Measured properties

CdSe (single acceptor (0/-), for Ni) | lab-measured | defect level above the valence band 1.81 eV
Si (donor, substitutional Au, interstitial Cr, for Au-Cr pair) | lab-measured | defect level above the valence band 0.35 eV
Ge (donor level, for Au) | lab-measured | defect level above the valence band 0.041 eV
GaAs (acceptor, As site, for Ge) | lab-measured | defect level above the valence band 0.038 eV